Values from experiment

- TiN (cubic): melting point (experimental) 3205 °C
- FeTiO3 (ilmenite): melting point (experimental) 1400 °C
- Ho2O3: melting point (experimental) 2362 °C
- HoI3: melting point (experimental) 1010 °C
- Pu2C3 (incongruent): melting point (experimental) 2050 °C
- FeMnP (congruent maximum of Fe2P-Mn2P solid solution): melting point (experimental) 1385 °C
- NaOH(H2O) (congruent): melting point (experimental) 58 °C
- PdSb: melting point (experimental) 800 °C